Laboratory data

Researchers measured CrCo (P42/mnm, sigma (D8b), approximate composition) and found that its unit cell is a = 8.77 Å, c = 4.54 Å.
Researchers measured Mg1.4Fe1.2Sn0.4O4 (Fd-3m, spinel, slowly cooled) and found that its unit cell is a = 8.477 Å.
When Sr3Pr(PO4)3 (I-43d, powder, eulytite) is measured, the unit cell is a = 10.154 Å.
When Ca2Sm3(SiO4)2(PO4)O (apatite) is measured, the unit cell is a = 9.41 Å, c = 6.91 Å.
Researchers measured Pb5(AsO4)3Cl (P63/m, apatite) and found that its unit cell is c = 7.5 Å.
Researchers measured TiSbCo (F-43m, MgAgAs type (half-Heusler)) and found that its unit cell is a = 5.872 Å.
When Al0.62Ga0.38Sb (single phase, zone cast ingot) is measured, the unit cell is a = 6.12 Å.
When Cu2MnSn (Fm-3m, cubic fcc) is measured, the unit cell is a = 6.167 Å.
When HCa2Nb3O10(H2O)0.1 (P4/mmm, powder, γ-form) is measured, the unit cell is a = 3.893 Å, c = 14.525 Å.
Researchers measured Ge0.96Mn0.04 (powder) and found that its unit cell is a = 5.647 Å.
When Fe3O4 (Fd-3m, magnetite (spinel), 296 K) is measured, the unit cell is a = 8.395 Å.
Researchers measured Tb(OH)2Cl (1s monoclinic) and found that its unit cell is a = 6.18 Å.
When RhPSe (pyrite type, ordered, 298 K) is measured, the unit cell is a = 5.795 Å.
When NaCl (Fm-3m, sodium chloride structure, 298 K) is measured, the unit cell is a = 5.639 Å.
Researchers measured La2PdGe6 (La2AlGe6 type) and found that its unit cell is a = 8.216 Å, b = 8.416 Å, c = 11.294 Å.
Researchers measured NpO2 (Fm-3m, fluorite) and found that its unit cell is a = 5.433 Å.